According to lab measurements, LiIO3 (at 532 nm, along c) has a refractive index of 1.748.